Laboratory data

When Bi2Te3 is measured, the thermal conductivity is 1.5 W/(m K).
Researchers measured SiC (ceramic, α, ceramic of density 3.14 g/cm3, 293 K) and found that its thermal conductivity is 87 W/(m K).
Researchers measured Hf (α, 323 K) and found that its thermal conductivity is 22.31 W/(m K).
When CaCO3 (calcite, in the basal plane, 273 K) is measured, the thermal conductivity is 3.48 W/(m K).
Researchers measured Ag (approximate value, nonporous solid) and found that its thermal conductivity is 400 W/(m K).
Researchers measured PbS (p-type, n(300 K) = 1.7e18 cm-3, 80 K) and found that its thermal conductivity is 8 W/(m K).
When Cu (average over 200-500 C, 473 to 773 K) is measured, the thermal conductivity is 376.86 W/(m K).
Researchers measured WS2 (monolayer, CVD single layer, in the basal plane, 300 K) and found that its thermal conductivity is 74.8 W/(m K).
Researchers measured Ti (473 K) and found that its thermal conductivity is 19.9 W/(m K).
Researchers measured C (Fd-3m, film, diamond, polycrystalline microwave plasma CVD film, approximate, 298 K) and found that its thermal conductivity is 1400 W/(m K).
When (Sm0.33Eu0.33Gd0.33)2(Ti0.25Sn0.25Hf0.25Zr0.25)2O7 is measured, the thermal conductivity is 1.67 W/(m K).
Researchers measured CeO2 (nonporous, 1100 K) and found that its thermal conductivity is 3.56 W/(m K).
When CaCO3 (R-3c, calcite, along c, 298 K) is measured, the thermal conductivity is 5 W/(m K).
When C (Fd-3m, diamond) is measured, the thermal conductivity is 2039 W/(m K).
Researchers measured Al2O3 (ceramic, commercial sintered alumina, 99.7 wt% Al2O3) and found that its thermal conductivity is 32 W/(m K).
Researchers measured Ni (at 0 or 20 C) and found that its thermal conductivity is 83.7 W/(m K).
Researchers measured W (2500 K) and found that its thermal conductivity is 95 W/(m K).
When Si (film, polysilicon, heavily P-doped, 300 K) is measured, the thermal conductivity is 32 W/(m K).
Researchers measured LiF (isotopically mixed, 50.1% 6Li, 80 K) and found that its thermal conductivity is 115 W/(m K).
Researchers measured Ir (highest-purity specimen, 300 K) and found that its thermal conductivity is 145 W/(m K).
Researchers measured (PbSe)0.99(WSe2)5 (film, misfit-layered intergrowth, turbostratically disordered, m=1 n=5 intergrowth, along c) and found that its thermal conductivity is 0.06 W/(m K).
Researchers measured SiC (reinforcement particles) and found that its thermal conductivity is 120 W/(m K).
Researchers measured C (amorphous, 300 K) and found that its thermal conductivity is 1.6 W/(m K).
When SiO2 (amorphous, film, plasma-enhanced CVD, density 2100 kg/m3, 298 K) is measured, the thermal conductivity is 1.13 W/(m K).
When GaAs (high-resistivity) is measured, the thermal conductivity is 46 W/(m K).
Researchers measured SiO2 (quartz, in the basal plane, 100 K) and found that its thermal conductivity is 20.8 W/(m K).
Researchers measured Y3Al5O12 (undoped host) and found that its thermal conductivity is 13 W/(m K).
When Y3Al5O12 (Ia-3d, garnet, Nd-doped laser crystal, 473 K) is measured, the thermal conductivity is 9.41 W/(m K).
Researchers measured CaSO4(H2O)2 (gypsum, along b) and found that its thermal conductivity is 1.6 W/(m K).
When KZnF3 (cubic perovskite, Cr3+-doped laser crystal, 298 K) is measured, the thermal conductivity is 6 W/(m K).
Researchers measured Si2N2O (ceramic, 1273 K) and found that its thermal conductivity is 4 W/(m K).
When Os (hexagonal, 293 K) is measured, the thermal conductivity is 87 W/(m K).